Reported measurements

compound, source, band gap [eV]
"InGaZnO4 (film, nominal composition)", measured, 3.2
Sb2Te3 (tetradymite structure), measured, 0.3